Researchers measured Pb0.82La0.18Zr0.0955Ti0.8595O3 (ceramic, tetragonal perovskite) and found that its unit cell is a = 3.96 Å, c = 3.98 Å.

When MnF2 (P42/mnm, powder, rutile, 483 K) is measured, the unit cell is a = 4.88 Å, c = 3.32 Å.

Researchers measured NH4NO3 (IV) and found that its unit cell is c = 4.93 Å.

Researchers measured CaMnF5 (CaCrF5 type) and found that its unit cell is a = 8.94 Å, b = 6.37 Å, c = 7.83 Å.

When Mn5(OH)8OOH (double-layer, similar to C19) is measured, the unit cell is a = 3.2 Å, c = 23.1 Å.

Researchers measured TmFe10Cr2 (I4/mmm, ThMn12 type) and found that its unit cell is a = 8.42 Å, c = 4.73 Å.

Researchers measured Pb2Br2CO3 (phosgenite) and found that its unit cell is a = 8.36 Å, c = 9.08 Å.

When CsMnF4(H2O)2 (monoclinic, C2/c) is measured, the unit cell is a = 11.91 Å, b = 6.6 Å, c = 9.32 Å.